Experimental results

When Ga (metal, from conductivity times Hall coefficient, Hall) is measured, the electron mobility is 3.6 cm²/(V s).
Researchers measured In2O3 (film, 4.7e+18 carriers per cm³, doped 1 at.% Zn, spray pyrolysis, as grown, Hall, 298 K) and found that its electron mobility is 6.7 cm²/(V s).
Researchers measured CdSnAs2 (I-42d, 1e+17 carriers per cm³, chalcopyrite) and found that its electron mobility is 22000 cm²/(V s).
Researchers measured InP (F-43m, film, sphalerite, n-type epitaxial on InP:Fe, highest value, 77 K) and found that its electron mobility is 16600 cm²/(V s).